Reported measurements

Cu3Sn (hexagonal) | measured | unit cell a = 2.76 Å, c = 4.32 Å
NiAsS (pyrite type) | measured | unit cell a = 5.68 Å
Ca0.2Sr0.8AlSiN3 (orthorhombic) | measured | unit cell b = 5.74 Å
Fe4.2Mg2.8Si8O22(OH)2 (cummingtonite) | measured | unit cell a = 9.53 Å, b = 18.23 Å, c = 5.32 Å
LiBaF3 (perovskite) | measured | unit cell a = 4 Å
H3.25Ag8.5Al11.1Si12.9O48 (zeolite A (LTA), pseudocubic subcell) | measured | unit cell a = 12.28 Å
LuCl3(H2O)6 (monoclinic) | measured | unit cell a = 7.8 Å, b = 6.45 Å, c = 9.54 Å
Co (P63/mmc, hcp, 298 K) | measured | unit cell a = 2.51 Å, c = 4.07 Å
CsInSnSe4 (orthorhombic) | measured | unit cell b = 7.91 Å
La2CuO4 (orthorhombic, 298 K) | measured | unit cell a = 5.35 Å, b = 13.15 Å, c = 5.4 Å
K3YSi3O8(OH)2 (Pmnb setting) | measured | unit cell a = 13.54 Å, b = 13.17 Å, c = 5.87 Å
HfO2 (P42/nmc, tetragonal, pseudo-cubic fluorite-type cell) | measured | unit cell a = 5.15 Å, c = 5.29 Å